Experimental results

By experiment, one obtains for KFe(SO4)2(H2O) (krausite, mean of 10 K-O, for K-O) a bond length of 2.92 Å. By experiment, one obtains for MgF2 (P42/mnm, rutile, two equal bonds of MX6 octahedron, for Mg-F) a bond length of 1.9798 Å. By experiment, one obtains for KRuO4 (for Ru-O) a bond length of 1.79 Å. Measurements on Tl2Ba2CuO6.080 (Tl-2201, tetragonal, sample with Tc 48 K, for Tl-O) yield a bond length of 1.985 Å. By experiment, one obtains for Fe3Al2Si3O12 (Ia-3d, garnet, eight-fold site, shorter set of four, for Fe-O) a bond length of 2.22 Å. Measurements on V3O5 (P2/c, low-temperature monoclinic, V(12)-O(12), for V-O, 298 K) yield a bond length of 1.8912 Å. Measurements on NbF5 (NbF5 type, monoclinic, terminal F, average, for Nb-F) yield a bond length of 1.77 Å. Measurements on ZrO2 (Fm-3m, cubic fluorite, high-temperature form, for Zr-O) yield a bond length of 2.2 Å. By experiment, one obtains for Mn7(OH)8(AsO4)2 (allactite, Mn(2) site, to non-hydroxyl O, shortest, for Mn-O) a bond length of 2.141 Å. Measurements on LiCoO2 (R-3m, average distance, for Co-O) yield a bond length of 1.91 Å. By experiment, one obtains for Ba2Ca(BO3)2 (average over the Ba coordination shell, for Ba-O) a bond length of 2.841 Å. By experiment, one obtains for Ca3Si(OH)6(SO4)(CO3)(H2O)12 (thaumasite, mean of six Si-O in SiO6 octahedron, for Si-O) a bond length of 1.78 Å. By experiment, one obtains for HoMn2 (Fd-3m, C15, for Mn-Mn, 298 K) a bond length of 2.66 Å. Measurements on Er2Ti2O7 (Fd-3m, pyrochlore, two shorter of eight Er-O distances, for Er-O) yield a bond length of 2.182 Å. Measurements on AlH3 (α, for Al-H) yield a bond length of 1.72 Å. Measurements on MoOCl3(POCl3) (P21/c, terminal oxo ligand, for Mo-O) yield a bond length of 1.63 Å.